Laboratory data

According to lab measurements, Na (Im-3m, bcc, for Na, 273 to 368 K) has an activation energy of diffusion of 10.45 kcal/mol.
According to lab measurements, Nb (interdiffusion, from smoothed plot against composition, for Ti, 1273 to 1863 K) has an activation energy of diffusion of 70 kcal/mol.